Values from experiment

composition	static permittivity (experimental)
Sm2Ba(Cu0.5Zn0.5)O5 (ceramic, microwave frequency)	13.42
BaTiO3 (4mm, clamped, in the basal plane)	2200
CaNa(PO3)3 (at 1 kHz, fibre)	8
Pb0.90Sr0.10Zr0.53Ti0.47O3 (ceramic, poled, constant stress (eps33T), along poling axis)	1129
Mg4Nb1.9375V0.0625O9 (ceramic, corundum type, microwave frequency, sintered at 1025 C)	11.6
KI (cubic)	5.1
Gd2(MoO4)3 (constant stress (free), 298 K)	10
(AlF)2SiO4 (topaz, at 7 kHz, along c, 297 K)	6.95
Zr0.513Hf0.487TiO4 (ceramic, microwave frequency, sintered at 1600 C)	41
C (diamond, at 1 MHz)	5.6
Pr2O3 (polycrystal, 298 K)	14.9
CuBr (F-43m, sphalerite)	10